Reported measurements

Task: give the experimental result for GaP (F-43m, zincblende).
Answer: Knoop hardness 964 kgf/mm²

Q: What Knoop hardness has been measured for B4C (298 K)?
A: 2900 kgf/mm².

Task: give the experimental result for WC.
Answer: Knoop hardness 1800 kgf/mm²

Q: What Knoop hardness has been measured for TiC (load 100 g)?
A: 2470 kgf/mm².

Task: give the experimental result for Ni (Fm-3m, (110) face, fcc, along [1-11]).
Answer: Knoop hardness 84 kgf/mm²

Task: give the experimental result for Si3N4 (HK 50).
Answer: Knoop hardness 1700 kgf/mm²

Task: give the experimental result for BN (wurtzite).
Answer: Knoop hardness 3400 kgf/mm²

Task: give the experimental result for Si (100 g load, average over orientations).
Answer: Knoop hardness 1015 kgf/mm²

Q: What Knoop hardness has been measured for MnO (Fm-3m, (001) face, rocksalt, along [100])?
A: 252 kgf/mm².

Q: What Knoop hardness has been measured for ZnSe (polycrystal, chemical vapour deposited)?
A: 100 kgf/mm².

Q: What Knoop hardness has been measured for Al2O3 (sapphire, 100 g load)?
A: 1500 kgf/mm².

Q: What Knoop hardness has been measured for Al2O3 (R-3c, ruby, ruby, 0.05 wt% Cr, 293 K)?
A: 2000 kgf/mm².

Q: What Knoop hardness has been measured for Si3N4 (ceramic, sintered)?
A: 2200 kgf/mm².

Task: give the experimental result for LiF (Fm-3m, (111) face, rocksalt, along [1-10]).
Answer: Knoop hardness 93 kgf/mm²

Q: What Knoop hardness has been measured for GaAs (50 g load)?
A: 750 kgf/mm².

Q: What Knoop hardness has been measured for CaF2 (500 g load, along [100])?
A: 158.3 kgf/mm².

Q: What Knoop hardness has been measured for B4C (approximate)?
A: 2800 kgf/mm².

Task: give the experimental result for Si25As25Te50 (amorphous).
Answer: Knoop hardness 167 kgf/mm²

Task: give the experimental result for Pm.
Answer: Knoop hardness 63 kgf/mm²

Task: give the experimental result for SiO2 (quartz, 100 g load, typical value).
Answer: Knoop hardness 820 kgf/mm²

Task: give the experimental result for (ZnS)0.895(CuInS2)0.105 (F-43m, zincblende).
Answer: Knoop hardness 254 kgf/mm²

Q: What Knoop hardness has been measured for SiO2 (α-quartz)?
A: 741 kgf/mm².

Task: give the experimental result for AlAs (300 K).
Answer: Knoop hardness 481 kgf/mm²